SrFe9Cr3O19 (2b site, relative to Rh, paramagnetic, for Fe, 800 K) | measured | isomer shift -0.15 mm/s
FeS (relative to stainless steel, second-order Doppler shift included, for Fe) | measured | isomer shift 0.9 mm/s
SnBr4 (relative to beta-Sn, for Sn) | measured | isomer shift -1.7 mm/s
(Mg0.13Fe0.87)3Si2O5(OH)4 (lizardite, against Fe metal; octahedral Fe3+, 18% of area, for Fe, 298 K) | measured | isomer shift 0.36 mm/s
FeOOH (Pnma, goethite, relative to stainless steel, for Fe, 300 K) | measured | isomer shift 0.5 mm/s
EuO (151Eu, Eu2+, against Eu2O3, for Eu, 4 K) | measured | isomer shift -12.1 mm/s
Fe3Ge (Pm-3m, cubic L1_2 (ε1), relative to 57Fe in stainless steel, for Fe, 77 K) | measured | isomer shift 0.5 mm/s
Ba1.16Fe2.32Ti5.68O16 (I4/m, ceramic, hollandite, relative to metallic iron; Fe3+ doublet 2 (37%), for Fe, 300 K) | measured | isomer shift 0.494 mm/s
Fe3O4 (Fd-3m, spinel, against BaSnO3; 1-2% Sn dopant on octahedral sites, for Sn, 298 K) | measured | isomer shift 0.27 mm/s
AsI3(S8)3 (relative to ZnTe source, for I, 85 K) | measured | isomer shift 0.47 mm/s
Fe2.9Sn0.1O4 (powder, against CaSnO3; Sn2+ doublet, below Verwey transition, for Sn, 80 K) | measured | isomer shift 3 mm/s
Fe2.49Mg0.27O4 (powder, maghemite, relative to alpha-Fe, octahedral B site, for Fe, 20 K) | measured | isomer shift 0.459 mm/s
EuCl2 (153Eu 103-keV transition, relative to Eu2O3, for Eu, 4.2 K) | measured | isomer shift 17 mm/s
Na2MnFeF7 (relative to 57Co-Pd, two Fe sites unresolved, for Fe, 100 K) | measured | isomer shift 0.362 mm/s
YBa2(Cu0.985Fe0.015)3O7 (123, relative to α-Fe; doublet 2, 25% area; oxygen content 7-δ, for Fe, 298 K) | measured | isomer shift 0.04 mm/s
Sn0.33NbS2 (relative to BaSnO3, for Sn, 78 K) | measured | isomer shift 3.68 mm/s